- AgBr: Frenkel pair formation energy (measured) 1.3 eV
- Cu (after neutron irradiation, from stored energy per resistivity recovery, for Cu): Frenkel pair formation energy (measured) 4.1 eV